formula & method & activation energy of diffusion [kcal/mol] \\
\hline
Al (Fm-3m, fcc, dilute Cu alloy, for Cu) & experiment & 33 \\
Ta (for Ta) & experiment & 100 \\
U (polycrystal, β, for Co, 965 to 1036 K) & experiment & 27 \\
Tl2Se (pseudo-hexagonal, for Tl, 423 to 573 K) & experiment & 14 \\
C (for U, along c, 1673 to 2093 K) & experiment & 130 \\
Zr (Im-3m, polycrystal, β, for Ta, 1173 to 1473 K) & experiment & 27 \\
FeO (wustite, self-diffusion, iron-deficient; prefactor proportional to iron deficiency, for Fe, 1073 to 1373 K) & experiment & 28 \\
Al (for Cu, 706 to 925 K) & experiment & 32 \\
Al (polycrystal, for Co, 673 to 913 K) & experiment & 42 \\
BeO (cation self-diffusion, for Be) & experiment & 115 \\
Ti (polycrystal, β, first of two listed Arrhenius terms, for V, 1173 to 1818 K) & experiment & 32 \\
Mo (for C) & experiment & 41 \\
Ni (for H, 433 to 773 K) & experiment & 10 \\
Co0.65Ni0.26Cr0.09 (for Co, 1373 to 1623 K) & experiment & 72 \\
Fe (γ, Fe with 0.1% Al, for O) & experiment & 40 \\
Fe (γ, for N, 1273 to 1475 K) & experiment & 40 \\
Li2Si2O5 (amorphous, glass, 18O tracer, for O, 623 to 723 K) & experiment & 21 \\
Ag (for Ag, 903 to 1213 K) & experiment & 44 \\
CoAl (for Co) & experiment & 105 \\
Cu2O (for Ag, 1073 to 1323 K) & experiment & 28 \\
Ag0.9858Sb0.0142 (for Ag, 841 to 1164 K) & experiment & 42 \\
U (polycrystal, γ, for U, 1073 to 1323 K) & experiment & 27 \\
Ti (β, bcc, low-temperature branch of curved Arrhenius plot, for Ti) & experiment & 31 \\
Al (polycrystal, for Al, 723 to 923 K) & experiment & 34 \\
Zr0.9016Nb0.0984 (for Zr, 1173 to 1473 K) & experiment & 35 \\